Values from experiment

## Fe (Im-3m, α, ferromagnetic, for Sb, 773 to 873 K)
Measured results
diffusion prefactor D0: 80 cm²/s